Experimental results

[lab-measured] SrO (298 K): standard entropy = 54 J/(mol K)